By experiment, one obtains for La2Al4Si11O4N18 (orthorhombic) a unit cell of a = 9.43 Å, b = 9.769 Å, c = 8.939 Å.
By experiment, one obtains for Pb2Mn2Si2O9 (kentrolite) a unit cell of a = 7.006 Å, b = 11.071 Å, c = 9.98 Å.
Measurements on K1.40Sn2.20Bi7.40Se14 (monoclinic) yield a unit cell of a = 17.402 Å, b = 4.205 Å, c = 21.227 Å.
By experiment, one obtains for Ni0.988Ge0.012 (fcc solid solution) a unit cell of a = 3.526 Å.
Measurements on Bi4Se3 (R-3m, hexagonal axes, R-3m) yield a unit cell of a = 4.27 Å, c = 40 Å.
Measurements on NaCa4Si8O20F(H2O)8 (natroapophyllite) yield a unit cell of a = 8.875 Å, b = 8.881 Å, c = 15.79 Å.
Measurements on Zr7O9F10 yield a unit cell of a = 6.443 Å, b = 26.851 Å, c = 4.071 Å.
Measurements on Cs4(UO2)7(WO5)3O3 (monoclinic) yield a unit cell of a = 8.686 Å, b = 41.896 Å, c = 10.821 Å.
Measurements on Nb (Im-3m, bcc, 293 K) yield a unit cell of a = 3.303 Å.
By experiment, one obtains for Mn1.95Cr0.05Sb (P4/nmm, Cu2Sb type, ferrimagnetic state at exchange inversion temperature, 200 K) a unit cell of c = 6.53 Å.
By experiment, one obtains for DyCeS3 (CeTmS3 type, monoclinic, angle is gamma) a unit cell of a = 11.14 Å, b = 21.46 Å, c = 3.99 Å.
By experiment, one obtains for Kr (Fm-3m, fcc, 96 K) a unit cell of a = 5.796 Å.
Measurements on SrZn(SeO3)2 (monoclinic) yield a unit cell of a = 4.484 Å, b = 14.758 Å, c = 9.427 Å.
Measurements on IrB1.35 (mC19) yield a unit cell of a = 10.525 Å, b = 2.91 Å, c = 6.099 Å.
By experiment, one obtains for SbOF (L-SbOF) a unit cell of a = 8.873 Å, b = 4.099 Å, c = 5.403 Å.
Measurements on NaBe4SbO7 (P63mc, E9_2 type) yield a unit cell of a = 5.43 Å, c = 8.85 Å.
Measurements on Th2Ni17 (P63/mmc, Th2Ni17 type) yield a unit cell of a = 8.4 Å, c = 8.1 Å.
Measurements on Ba2ZnS3 (orthorhombic) yield a unit cell of b = 12.65 Å.
Measurements on Ce (fcc, 298 K) yield a unit cell of a = 5.161 Å.
By experiment, one obtains for Ba10(PO4)6Cl2 (apatite) a unit cell of a = 10.28 Å, c = 7.651 Å.
Measurements on Na8Al6Si6O24(CO3) (cubic, nosean-type, high-temperature polymorph, synthetic, grown hydrothermally above 600 C) yield a unit cell of a = 9.02 Å.
Measurements on MgAl2O4 (cubic) yield a unit cell of a = 8.086 Å.
By experiment, one obtains for NaNiF3 (GdFeO3 type) a unit cell of a = 5.365 Å, b = 5.528 Å, c = 7.689 Å.
By experiment, one obtains for Co(NH3)5Cl3 a unit cell of a = 13.34 Å, b = 10.33 Å, c = 6.73 Å.